[experimental] SnBi4Se7 (trigonal): unit cell = a = 4.172 Å, c = 38.861 Å
[experimental] NbP (NbP type, room-temperature phase): unit cell = a = 3.325 Å, c = 11.38 Å
[experimental] KAlSi3O8 (orthoclase): unit cell = a = 8.56 Å, b = 12.99 Å, c = 7.19 Å
[experimental] RuSr2YCu2O8 (P4/mbm, oxygen-deficient): unit cell = c = 11.518 Å
[experimental] Cu3Sn (D0_a): unit cell = c = 4.74 Å
[experimental] CsCoCl3(H2O)2 (crystallographic cell, magnetic cell has doubled b, 1.3 K): unit cell = b = 7.1 Å
[experimental] Cu2HgI4 (α, B3 type): unit cell = a = 6.115 Å
[experimental] KSc(MoO4)2 (P-3m1): unit cell = a = 5.774 Å, c = 7.219 Å